Experimental results

Ag (mean value from 0 C) | measured | heat capacity 25.3 J/(mol K)
CaTiO3 (298 K) | measured | heat capacity 97.6 J/(mol K)
Cr3C2 (298.15 K) | measured | heat capacity 97.75 J/(mol K)
Gd3Sc2Ga3O12 (Ia-3d, garnet, Cr and Nd co-doped laser crystal) | measured | heat capacity 386 J/(mol K)
Gd3Sc2Ga3O12 (garnet, Nd-doped) | measured | heat capacity 386 J/(mol K)
TiC (Fm-3m, B1, 298 K) | measured | heat capacity 33.51 J/(mol K)
Be (300 K) | measured | heat capacity 17.75 J/(mol K)
ZrN (298.15 K) | measured | heat capacity 40.44 J/(mol K)
Mg (293 K) | measured | heat capacity 24.73 J/(mol K)
W (mean over 0 to 100 C, 273 to 373 K) | measured | heat capacity 23.9 J/(mol K)
C (graphite, 273 K) | measured | heat capacity 7.33 J/(mol K)
NaBr (273 K) | measured | heat capacity 51.7 J/(mol K)